Zn2(AsO4)(OH) (at 589 nm, adamite, natural, Mapimi, Mexico, least principal value) was studied experimentally, and its refractive index equals 1.7.

K2Cu3(SO4)3O (P21/c, at 589 nm, fedotovite, least principal value) was studied experimentally, and its refractive index equals 1.6.

Ag2HPO4 (at 589 nm, along c, 298 K) was studied experimentally, and its refractive index equals 1.8.

As measured, CuCl2(H2O)2 (Pmna, at 589 nm, greatest principal value) is found to have a refractive index of 1.7.

As measured, Ca3Mg3(UO2)2(CO3)6(OH)4(H2O)18 (at 589 nm, rabbittite, greatest principal value) is found to have a refractive index of 1.5.

Na2Al2Si3O10(H2O)2 (Fdd2, at 589 nm, natrolite, least principal value) was studied experimentally, and its refractive index equals 1.5.

As measured, Pt(NH3)2(NO2)2(OH)2 (isomer with NH3 trans to NO2, least principal value) is found to have a refractive index of 1.7.

As measured, Cu(IO3)2 (at 589 nm, γ, greatest principal value) is found to have a refractive index of 2.

Au (at 650 nm, 298 K) was studied experimentally, and its refractive index equals 0.17.

As measured, (NH4)3RhCl6(H2O) (at 589 nm, orthorhombic, least principal value) is found to have a refractive index of 1.7.

K3Cu(CN)4 (at 589 nm, middle principal value) was studied experimentally, and its refractive index equals 1.6.

As measured, SiC (at 589.5 nm, 6H, in the basal plane, 300 K) is found to have a refractive index of 2.6.

As measured, Y3Al5O12 (Ia-3d, at 587.6 nm, garnet, Nd-doped laser crystal) is found to have a refractive index of 1.8.

As measured, Sr0.50Ba0.50Nb2O6 (along c) is found to have a refractive index of 2.3.

As measured, (NPF2)4 (at 589 nm, greatest principal value) is found to have a refractive index of 1.5.

ZnS (film, at 700 nm) was studied experimentally, and its refractive index equals 2.3.

As measured, CaAl18(PO4)12(OH)20(H2O)28 (at 589 nm, matulaite, greatest principal value) is found to have a refractive index of 1.6.

Ca2SiO4 (at 589 nm, α, along c) was studied experimentally, and its refractive index equals 1.7.

TmFeO3 (at 745800 nm, orthoferrite, at 402 GHz, along c, 300 K) was studied experimentally, and its refractive index equals 5.3.

GaAs (F-43m, zincblende, approximate, at 1.3-1.6 um wavelength) was studied experimentally, and its refractive index equals 3.4.

As measured, CdTe (average index) is found to have a refractive index of 2.7.

As measured, (H3O)4Ca2(UO2)2(PO4)4(H2O)5 (at 589 nm, pseudoautunite, least principal value) is found to have a refractive index of 1.5.

Ca2ThSi8O20 (at 589 nm, ekanite, natural crystalline, non-metamict, in the basal plane) was studied experimentally, and its refractive index equals 1.6.

Ba0.7Sr0.3TiO3 (film, at 600 nm, sputtered on fused quartz substrate) was studied experimentally, and its refractive index equals 2.4.

Al2Si4O10(OH)2 (at 589 nm, pyrophyllite, single listed value) was studied experimentally, and its refractive index equals 1.6.

As measured, FePO4(H2O)2 (at 589 nm, strengite, greatest principal value) is found to have a refractive index of 1.7.

As measured, SiC (at 589 nm, cubic) is found to have a refractive index of 2.6.

La2O3 (film, at 550 nm) was studied experimentally, and its refractive index equals 1.9.

As measured, Ca(UO2)2(PO4)2(H2O)8 (at 589 nm, least principal value) is found to have a refractive index of 1.6.

CuCN (at 589 nm, orthorhombic, greatest principal value) was studied experimentally, and its refractive index equals 2.1.

As measured, NbSi2 (P6222, at 590.4 nm, C40, along c) is found to have a refractive index of 3.5.

As measured, ZnO is found to have a refractive index of 1.9.